BaZrF6 (α, average Zr-F, seven-coordinate Zr, for Zr-F) by measurement -> bond length 2.1 Å
PdPS (Pbcn, PdPS type, longer of two Pd-S bonds, for Pd-S) by measurement -> bond length 2.4 Å
K2NbOF5 (four shorter Nb-F bonds, for Nb-F) by measurement -> bond length 1.8 Å
GdMo6S8 (R-3, rhombohedral, shortest intracluster distance, within Mo3 triangle, for Mo-Mo) by measurement -> bond length 2.7 Å
AgAuTe4 (sylvanite, shortest distance, for Ag-Te) by measurement -> bond length 2.7 Å
K2FeF5 (Pna21, mean to terminal F, for Fe-F) by measurement -> bond length 1.9 Å
Ba3(P3O9)2(H2O)6 (mean over all PO4 tetrahedra, for P-O) by measurement -> bond length 1.5 Å
CuWO3F2 (P21/m, for Cu-O) by measurement -> bond length 1.9 Å